FeOOH (goethite, for Fe, 77 K) was studied experimentally, and its hyperfine field equals 50 T. As measured, Dy1.13Fe4B4 (for Dy, 4.2 K) is found to have a hyperfine field of 556 T.